Laboratory data

KN3 | measured | melting point 350 °C
CdEr2S4 (Fd-3m, spinel, congruent) | measured | melting point 1470 °C
Al2(SO4)3(H2O)18 (melt decomposes) | measured | melting point 86.5 °C
Kr (solid) | measured | melting point -157.2 °C